- RhP3 (Im-3, skutterudite, 298 K): unit cell (measured) a = 7.995 Å
- Rh: unit cell (measured) a = 3.8 Å
- PbWO4 (I41/a, PbWO4-I, scheelite type): unit cell (measured) a = 5.462 Å, c = 12.048 Å
- ErCoAl (P63/mmc, MgZn2 type): unit cell (measured) a = 5.305 Å, c = 8.469 Å
- Ag6Mg3Sn (Fm-3m, L2_1): unit cell (measured) a = 6.6 Å
- PbI2 (P-3m1, CdI2 type (C6)): unit cell (measured) a = 4.55 Å
- HgIn2Se4 (tetragonal): unit cell (measured) c = 11.66 Å
- VO2 (tetragonal): unit cell (measured) a = 4.54 Å
- Sr(Co0.33Sb0.67)O3 (Fm-3m, (NH4)3FeF6 structure, ordered perovskite): unit cell (measured) a = 7.99 Å
- B (tetragonal, α-AlB12-like cell): unit cell (measured) a = 10.12 Å, c = 14.14 Å
- MnS2 (Pa-3, pyrite, natural hauerite, 298 K): unit cell (measured) a = 6.102 Å
- Co2CrIn (298 K): unit cell (measured) a = 6.06 Å